| Material | E_g (eV) |
|---|---|
| PbGa2GeS6 | 2.37 |
| Li2Ga2GeS6 | 3.51 |